The forbidden gap is 0 eV for YGe and 1.71 eV for Y6Ge2.5S14.